Laboratory data

formula & method & formation enthalpy [kcal/mol] \\
\hline
FeP (298 K) & experiment & -29 \\
Fe0.877S (monoclinic pyrrhotite, 298 K) & experiment & -25.2 \\